Reported measurements

| compound | standard entropy [J/(mol K)], experimental |
|---|---|
| ZrI4 (298 K) | 260.3 |
| Pb(BO2)2 (298 K) | 130.5 |
| HfN (298 K) | 45.66 |
| Ag2Se (orthorhombic, 298 K) | 150.7 |
| NiCO3 (rhomb, 298 K) | 86 |
| NaAlO2 (298 K) | 70.291 |
| Ca10(PO4)6(OH)2 (apatite, 298.15 K) | 780.7 |
| P (black, 298 K) | 22 |
| RbI (298 K) | 118.4 |
| NaI (298 K) | 98.3 |
| V (298 K) | 29.33 |
| Na0.676Ca0.657Al1.99Si3.01O10(H2O)2.647 (mesolite, 298 K) | 363 |
| Sr (298 K) | 53 |
| Be2C (298 K) | 16.33 |
| Pd4Se (298.15 K) | 200.1 |
| Tm2O3 (298 K) | 139.75 |